Values from experiment

[lab-measured] La4Ge3Se10S2 (rhombohedral): band gap = 1.9 eV